Ba2TiSi2O8 (fresnoite, single short bond of TiO5 square pyramid, for Ti-O) | lab-measured | bond length 1.6 Å
CrF2 (shortest bonds of distorted octahedron, for Cr-F) | lab-measured | bond length 2 Å